{"formula": "Ce0.95Y0.1O2.05 (from slope of ionic conductivity times T versus 1/T, for O)", "source": "measured", "activation energy of ionic conduction [eV]": 0.76}
{"formula": "TlBr (conduction part of loss, above relaxation peaks)", "source": "measured", "activation energy of ionic conduction [eV]": 0.34}